The energy gap is 2.96 eV in Zn₃V₂TeO₁₀, against 1.15 eV in Cd(InTe₂)₂.